Laboratory data

Experiment gives K (cubic) a standard entropy of 65 J/(mol K).
Experiments find that Na2O2 has a standard entropy of 94.88 J/(mol K).
Experiment gives NaNO3 (298 K) a standard entropy of 116.5 J/(mol K).
Experiment gives NaAlSi3O8 (albite, 298 K) a standard entropy of 208.2 J/(mol K).
Experiment gives VO2 a standard entropy of 47 J/(mol K).
Experiment gives HgSO4 (298 K) a standard entropy of 140 J/(mol K).
Experiments find that PbSO4 (orthorhombic, 298 K) has a standard entropy of 148.5 J/(mol K).
Experiment gives CrCl2 (298 K) a standard entropy of 115.3 J/(mol K).
Experiment gives FeOCl (rhombic, 298 K) a standard entropy of 76.6 J/(mol K).
Experiment gives NbC0.83 (disordered state, relative to entropy at 0 K, 298.18 K) a standard entropy of 32.77 J/(mol K).
Experiment gives ZnF2 (P42/mnm, rutile) a standard entropy of 74 J/(mol K).
Experiment gives Sc(OH)3 (298 K) a standard entropy of 100 J/(mol K).
Experiment gives AgF(H2O)2 (298 K) a standard entropy of 159 J/(mol K).
Experiment gives CuGe3Se4 (298 K) a standard entropy of 314.5 J/(mol K).
Experiments find that Na4V2O7 (hexagonal) has a standard entropy of 318.6 J/(mol K).
Experiment gives Tl (P63/mmc, α-Tl, hcp, 298 K) a standard entropy of 64.3 J/(mol K).
Experiments find that Ca12Al14O33 (298 K) has a standard entropy of 1044.7 J/(mol K).
Experiment gives BaBr2 (298 K) a standard entropy of 146 J/(mol K).
Experiments find that SnO2 (298.15 K) has a standard entropy of 49.04 J/(mol K).
Experiments find that CrN (298.15 K) has a standard entropy of 37.71 J/(mol K).
Experiments find that CuCN (298.15 K) has a standard entropy of 90.13 J/(mol K).
Experiment gives NbC (face-centred cubic, 298 K) a standard entropy of 37.2 J/(mol K).
Experiment gives AlNi3 (α', 298 K) a standard entropy of 113.8 J/(mol K).
Experiments find that BaSi2O5 (298 K) has a standard entropy of 153.1 J/(mol K).
Experiment gives K2O (298 K) a standard entropy of 102.1 J/(mol K).
Experiment gives Cu (cubic) a standard entropy of 33 J/(mol K).
Experiment gives Ag2S (rhombic, 298 K) a standard entropy of 146 J/(mol K).
Experiments find that FeS2 (Pa-3, pyrite, 298.15 K) has a standard entropy of 52.93 J/(mol K).
Experiments find that K2HPO4 (298 K) has a standard entropy of 179.08 J/(mol K).
Experiments find that NaClO3 (P213, G0_3, 298 K) has a standard entropy of 123 J/(mol K).
Experiments find that HgO (red, hexagonal, 298 K) has a standard entropy of 71.25 J/(mol K).
Experiment gives Pu (α, primitive monoclinic, 298 K) a standard entropy of 54.461 J/(mol K).